{"formula": "KAlSi3O8 (adularia, for O, 673 to 973 K)", "source": "experimental", "diffusion prefactor D0 [cm²/s]": 5.3e-07}
{"formula": "S (monoclinic, above 100 C, for S)", "source": "experimental", "diffusion prefactor D0 [cm²/s]": 2.8e+13}
{"formula": "Fe (polycrystal, α, for Sb, 1073 to 1173 K)", "source": "experimental", "diffusion prefactor D0 [cm²/s]": 1100}
{"formula": "Fe (Im-3m, polycrystal, α, for Cr, 1048 to 1148 K)", "source": "experimental", "diffusion prefactor D0 [cm²/s]": 2.53}
{"formula": "Be (ceramic, ceramic Be, for Ni, 1173 to 1473 K)", "source": "experimental", "diffusion prefactor D0 [cm²/s]": 0.22}
{"formula": "Si (for As, 1173 to 1523 K)", "source": "experimental", "diffusion prefactor D0 [cm²/s]": 22.9}
{"formula": "Cu (fcc, for Ag)", "source": "experimental", "diffusion prefactor D0 [cm²/s]": 0.63}
{"formula": "Fe0.8386Cr0.1614 (for Fe, 868 to 950 K)", "source": "experimental", "diffusion prefactor D0 [cm²/s]": 1.25}
{"formula": "Ni0.97W0.03 (chemical interdiffusion, for W, 1273 to 1589 K)", "source": "experimental", "diffusion prefactor D0 [cm²/s]": 2.11}
{"formula": "Co0.805Ni0.195 (for Co, 1436 to 1666 K)", "source": "experimental", "diffusion prefactor D0 [cm²/s]": 0.99}
{"formula": "Pd (alpha-phase Pd-H, for H)", "source": "experimental", "diffusion prefactor D0 [cm²/s]": 0.0029}
{"formula": "RbI (for Kr, 450 to 610 K)", "source": "experimental", "diffusion prefactor D0 [cm²/s]": 1300000}
{"formula": "H2 (solid, for H2)", "source": "experimental", "diffusion prefactor D0 [cm²/s]": 0.0014}
{"formula": "LiNbO3 (for Yb, along c, 1203 to 1403 K)", "source": "experimental", "diffusion prefactor D0 [cm²/s]": 9.7e-08}
{"formula": "Fe0.95V0.05 (Im-3m, alpha, chemical interdiffusion, for V, 1223 to 1523 K)", "source": "experimental", "diffusion prefactor D0 [cm²/s]": 3.9}
{"formula": "Te (for Hg, 640 to 700 K)", "source": "experimental", "diffusion prefactor D0 [cm²/s]": 3.4e-05}
{"formula": "Cr0.1169Ni0.8831 (polycrystal, for Cr, 1223 to 1523 K)", "source": "experimental", "diffusion prefactor D0 [cm²/s]": 0.037}
{"formula": "U (for Au, 1058 to 1280 K)", "source": "experimental", "diffusion prefactor D0 [cm²/s]": 0.00486}
{"formula": "Si (substitutional carbon, for C)", "source": "experimental", "diffusion prefactor D0 [cm²/s]": 0.33}
{"formula": "Nb0.075Zr0.85Mo0.075 (polycrystal, for Zr, 1473 to 1773 K)", "source": "experimental", "diffusion prefactor D0 [cm²/s]": 0.28}
{"formula": "CdS (P63mc, wurtzite, in excess Cd vapour, excluding small fast-diffusing component, for Cd, 875 to 1528 K)", "source": "experimental", "diffusion prefactor D0 [cm²/s]": 1.2}
{"formula": "Cd (for Ag, along c, 473 to 583 K)", "source": "experimental", "diffusion prefactor D0 [cm²/s]": 1.4}
{"formula": "Fe (Im-3m, α, paramagnetic range, for Fe, 1082 to 1178 K)", "source": "experimental", "diffusion prefactor D0 [cm²/s]": 1.9}
{"formula": "InAs (F-43m, zinc blende, for Ge, 873 to 1173 K)", "source": "experimental", "diffusion prefactor D0 [cm²/s]": 3.74e-06}
{"formula": "Si (intrinsic Si, neutral-vacancy component, for Si)", "source": "experimental", "diffusion prefactor D0 [cm²/s]": 0.015}
{"formula": "AgI (α, for I)", "source": "experimental", "diffusion prefactor D0 [cm²/s]": 0.000441}
{"formula": "Pt (polycrystal, high-energy term of two-exponential fit, for Pt, 773 to 1998 K)", "source": "experimental", "diffusion prefactor D0 [cm²/s]": 88.6}
{"formula": "Ge (intrinsic, for Ge, 808 to 1177 K)", "source": "experimental", "diffusion prefactor D0 [cm²/s]": 13.6}
{"formula": "Nb (low hydrogen concentration, for D, 148 to 573 K)", "source": "experimental", "diffusion prefactor D0 [cm²/s]": 0.00052}
{"formula": "Mg2SiO4 (MgSiO3 buffered, for Si, along [100], 1523 to 1793 K)", "source": "experimental", "diffusion prefactor D0 [cm²/s]": 29.35}
{"formula": "Pd (Fm-3m, fcc, tritium isotope, dilute limit, for T)", "source": "experimental", "diffusion prefactor D0 [cm²/s]": 0.00073}
{"formula": "KCl (low-temperature range, for Tl, 503 to 730 K)", "source": "experimental", "diffusion prefactor D0 [cm²/s]": 5.81e-11}